compound, source, magnetic order
DyNi2Fe2B, lab-measured, ferrimagnetic
Ho2O2S, lab-measured, antiferromagnetic